CdS (P63mc, wurtzite, unclamped, along c) by measurement -> static permittivity 10.33
Se (amorphous) by measurement -> static permittivity 6
MnNb2O6 (at 5-500 kHz, along b, 298 K) by measurement -> static permittivity 16.1
NaCl (Fm-3m, rock salt, 298 K) by measurement -> static permittivity 6.2
Mg2Co2Nb2O9 (ceramic, at microwave frequency) by measurement -> static permittivity 13.2
KAl3Si3O10(OH)2 (muscovite, 298 K) by measurement -> static permittivity 7.6
La0.43Ca0.57(Ca0.08Mg0.14Ti0.78)O3 (ceramic, at 5.0 GHz) by measurement -> static permittivity 42
ZnS (F-43m, zincblende) by measurement -> static permittivity 8.37
Al2O3 (film, spin coated and annealed) by measurement -> static permittivity 9.7
NH4H2PO4 (clamped, along c) by measurement -> static permittivity 14
ZrTiO4 (ceramic, cation-disordered, at 8.25 GHz) by measurement -> static permittivity 43.1
ZrO2 (film, 100 nm thick film, 298 K) by measurement -> static permittivity 29
Pb0.988(Ti0.48Zr0.52)0.976Nb0.024O3 (ceramic, poled, unclamped (constant stress), in the basal plane) by measurement -> static permittivity 1730
BaTiO3 (ceramic, 1 um grain size, approximate, 298 K) by measurement -> static permittivity 4000
Ba0.8Sr0.2La4Ti4O15 (ceramic, at microwave frequencies) by measurement -> static permittivity 46.8
GaAs (low frequency) by measurement -> static permittivity 12.3
PbTiO3 (along a) by measurement -> static permittivity 110
SrTiO3 (at microwave frequency, approximate) by measurement -> static permittivity 300
Pb0.4Ca0.6Zr0.4Fe0.3Nb0.3O3 (ceramic, microwave frequency) by measurement -> static permittivity 85
PbZr0.45Ti0.55O3 (film, MOCVD film, 300-400 nm thick) by measurement -> static permittivity 400
Ca0.65La0.35Ti0.65Al0.35O3 (ceramic, microwave frequency) by measurement -> static permittivity 41
BaTi4O9 (ceramic, at 1 MHz, 213 K) by measurement -> static permittivity 33
BaTiO3 (ceramic, approximate value, pure ceramic, 298 K) by measurement -> static permittivity 1400
NaCl (rock salt, static (infinite wavelength)) by measurement -> static permittivity 6.29
Zn1.6Ti0.15Zr0.45Fe0.8O4 (β) by measurement -> static permittivity 36
TiO2 (P42/mnm, rutile, at 36-40 GHz, grade LTT9100) by measurement -> static permittivity 99
CdS (unclamped, at 10 kHz, in the basal plane, 298 K) by measurement -> static permittivity 9.35
HfO2 (film, at 1 MHz, 40 nm pulsed-laser-deposited film on n+-Si, from capacitance equivalent thickness, 298 K) by measurement -> static permittivity 13.9
LiBr (Fm-3m, NaCl type) by measurement -> static permittivity 13.2
PbMg0.225Nb0.45Ti0.325O3 (ceramic, 98% <001> textured, 1% BaTiO3 template, along [001]) by measurement -> static permittivity 2591
CsI (at 1.6 kHz, 298 K) by measurement -> static permittivity 6.31
CaSO4(H2O)2 (gypsum, at 300 MHz, principal value K2, along b) by measurement -> static permittivity 5.1